| Crystal | Eg (eV) |
|---|---|
| ThNi2B2C | 0 |
| Y2Fe14B | 0 |